Laboratory data

composition, source, heat capacity [J/(mol K)]
"SiO2 (amorphous, fused silica, 298 K)", experimental, 43.5